Reported measurements

Q: What Vickers hardness has been measured for Fe2B (tetragonal, microhardness)?
A: 1500 kgf/mm².